Measured properties

Measurements on GdB6 (Pm-3m) yield a unit cell of a = 4.107 Å.

By experiment, one obtains for Ba8.02Ga16.34Sn29.15Sb0.51 (I-43m, type-VIII clathrate, Sn flux, 300 K) a unit cell of a = 11.569 Å.

By experiment, one obtains for Na2MnVF7 (P3121, trigonal weberite type, 298 K) a unit cell of a = 7.492 Å, c = 18.261 Å.

By experiment, one obtains for Ba3C60 (A15) a unit cell of a = 11.34 Å.

By experiment, one obtains for Ti2Mn79Si19 (R-3, R-phase, approximate composition, hexagonal axes) a unit cell of a = 10.87 Å, c = 19.23 Å.

By experiment, one obtains for Li4Al4Si7O22 (high-temperature quartz type (β-eucryptite type) solid solution, hexagonal cell with doubled c axis) a unit cell of a = 5.22 Å, c = 11.14 Å.

By experiment, one obtains for Mo2B5 (hexagonal axes) a unit cell of a = 3.011 Å, c = 20.93 Å.

By experiment, one obtains for LaCrO3 (orthorhombic) a unit cell of b = 5.514 Å.

Measurements on Ni3Mo (orthorhombic) yield a unit cell of a = 4.224 Å, b = 4.448 Å, c = 5.064 Å.

Measurements on BaPb3 (R-3m, Mg3In type) yield a unit cell of a = 7.287 Å, c = 34.203 Å.

By experiment, one obtains for HgIn2Te4 (tetragonal, chalcopyrite type) a unit cell of a = 6.206 Å.

By experiment, one obtains for Mn2SnO4 (Fd-3m, spinel) a unit cell of a = 8.865 Å.

By experiment, one obtains for Dy3Co0.5SnS7 (hexagonal) a unit cell of a = 9.616 Å, c = 6.189 Å.

Measurements on LaAlO3 (perovskite, distorted perovskite, multiple cell) yield a unit cell of a = 7.58 Å, b = 7.58 Å, c = 7.58 Å.

By experiment, one obtains for Gd4O4Se3 (powder, orthorhombic) a unit cell of a = 8.37 Å, b = 12.64 Å, c = 3.88 Å.

By experiment, one obtains for Ni12P5 (powder, LT, Ni12P5 type) a unit cell of c = 5.07 Å.

Measurements on CrH(SO4)2(H2O)7 yield a unit cell of a = 7.371 Å, b = 10.536 Å, c = 16.703 Å.

By experiment, one obtains for W2B5 (hexagonal) a unit cell of a = 2.982 Å, c = 13.87 Å.

By experiment, one obtains for Ca4Nd6(SiO4)6(OH)2 (apatite, fired in N2+H2O+H2, OH content disputed) a unit cell of a = 9.52 Å, c = 7.02 Å.

Measurements on Hf (P63/mmc, α, A3) yield a unit cell of a = 3.198 Å, c = 5.061 Å.

Measurements on Li6VCl8 (Fm-3m, powder) yield a unit cell of a = 10.294 Å.

By experiment, one obtains for Na14Nb12O37(H2O)32 a unit cell of a = 10.01 Å, b = 12.13 Å, c = 12.61 Å.

Measurements on Ag2Mn2Fe(VO4)3 (alluaudite type) yield a unit cell of a = 12.017 Å, b = 12.99 Å, c = 6.848 Å.

Measurements on Na3Cd3B(PO4)4 (orthorhombic) yield a unit cell of a = 13.685 Å, b = 5.335 Å, c = 18.217 Å.